Values from experiment

By experiment, one obtains for KAlSiO4 (kalsilite, 298 K) a unit cell of c = 8.703 Å. By experiment, one obtains for Ga (α, orthorhombic) a unit cell of a = 4.518 Å, b = 7.657 Å, c = 4.525 Å.